Measured properties

According to lab measurements, Th has a shear modulus of 28 GPa.
According to lab measurements, Ta (bcc) has a shear modulus of 70 GPa.
In the laboratory, Ca3Al2(SiO4)3 (Ia-3d, grossular garnet, 1000 K) shows a shear modulus of 98 GPa.
According to lab measurements, MoSi2 (I4/mmm, tetragonal, about 96% dense, 6.041 g/cc) has a shear modulus of 166 GPa.
According to lab measurements, Ni (polycrystal, fcc) has a shear modulus of 79 GPa.
According to lab measurements, TiN (cubic) has a shear modulus of 192 GPa.
According to lab measurements, HfC0.967 (ceramic, hot-pressed, 3% porosity, adjusted to zero porosity, 298 K) has a shear modulus of 193 GPa.
According to lab measurements, W (293 K) has a shear modulus of 161 GPa.
In the laboratory, Y (0 K) shows a shear modulus of 28 GPa.
In the laboratory, Th (quasi-isotropic, 298 K) shows a shear modulus of 27 GPa.
In the laboratory, Nb (Im-3m, bcc) shows a shear modulus of 38 GPa.
According to lab measurements, SiC (listed among synthetic fibers, 296 K) has a shear modulus of 169 GPa.
In the laboratory, ZnTe (F-43m, zincblende, on (111) plane, derived from elastic constants, along in (111) plane) shows a shear modulus of 21 GPa.
In the laboratory, Pb (approximate value, 293 K) shows a shear modulus of 5.6 GPa.
According to lab measurements, Cd (P63/mmc, hcp (Mg type)) has a shear modulus of 24 GPa.
According to lab measurements, Sn has a shear modulus of 21 GPa.
According to lab measurements, Mg (in the basal plane) has a shear modulus of 17 GPa.
In the laboratory, Al (polycrystal, rolled, approximate, 298 K) shows a shear modulus of 24 GPa.
In the laboratory, Ni82P18 (amorphous, 391 K) shows a shear modulus of 39 GPa.
According to lab measurements, Ge (isotropic aggregate from single-crystal data) has a shear modulus of 54 GPa.
According to lab measurements, Ge (Fd-3m, diamond, equals (C11-C12)/2) has a shear modulus of 40 GPa.
According to lab measurements, Mo (bcc) has a shear modulus of 126 GPa.
In the laboratory, MgO (computed from measured single-crystal elastic constants, along [100], 298 K) shows a shear modulus of 155 GPa.
In the laboratory, Ti4AlN3 (polycrystal, less than 1 vol% TiN) shows a shear modulus of 127 GPa.